When GaAs (5.5e+16 carriers per cm³, Zn-doped p-type, cleaved surface, heavy Cs layer, with Cs) is measured, the Schottky barrier for holes is 0.63 eV.